Experimental results

C0.5H0.5 (amorphous, film, a-C:H, rf-PECVD) was studied experimentally, and its refractive index equals 1.8.

As measured, ZnSe (film, at 150000 nm) is found to have a refractive index of 3.1.

As measured, Mg3Al2(SiO4)3 (Ia-3d, at 589 nm, pyrope, approximate, near-pure mineral) is found to have a refractive index of 1.7.

Al6Si2O13 (at 589 nm, mullite, artificial, free of Fe2O3 and TiO2, least principal value) was studied experimentally, and its refractive index equals 1.6.

As measured, LaF3 (film, at 633 nm) is found to have a refractive index of 1.6.

As measured, BaCO3 (at 589 nm, least principal value) is found to have a refractive index of 1.5.

Na2Al2Si3O10(H2O)2 (Fdd2, at 589 nm, natrolite, middle principal value) was studied experimentally, and its refractive index equals 1.5.

As measured, Al2O3 (at 694.3 nm, ruby, doped with 0.05 wt% Cr2O3, along c, 298 K) is found to have a refractive index of 1.8.